Values from experiment

| composition | activation energy of diffusion [kJ/mol], measured |
|---|---|
| Ca0.19Zr0.81O1.81 (Fm-3m, cubic fluorite, low-temperature regime, for O) | 132 |